Reported measurements

compound, source, thermal conductivity [W/(cm K)]
"Zr0.838Y0.162O1.919 (ceramic, sintered, 86.7% dense, corrected to zero porosity, 1366.5 K)", experimental, 0.017